Values from experiment

formula	unit cell (experimental)
Mg3Si4O10(OH)2 (talc, triclinic)	a = 5.29 Å, b = 9.173 Å, c = 9.46 Å
ZnSO4(H2O)7 (NiSO4.7H2O type)	a = 11.85 Å, b = 12.09 Å, c = 6.83 Å
GeSb4Te7 (P-3m1, GeSb4Te7 type, trigonal)	a = 4.21 Å, c = 23.65 Å
La2CoB2 (trigonal, 298 K)	a = 5.48 Å, c = 25.31 Å
S (polymeric, monoclinic, chain axis)	b = 9.26 Å
Cs2TeF4O (powder, orthorhombic, Cs2SbF5 type)	a = 6.65 Å, b = 14.53 Å, c = 7.04 Å
Mg14Si5O24 (anhydrous phase B)	b = 14.2 Å
Nd5Co19B6 (P6/mmm, 298 K)	c = 16.723 Å
PbS (FCC)	a = 5.9 Å
TiV (Im-3m, A2 (bcc))	a = 3.159 Å
YbGaMgO4 (R-3m, (1,1)-type)	a = 3.423 Å
Zr (Im-3m, β, bcc, 1140 K)	a = 3.61 Å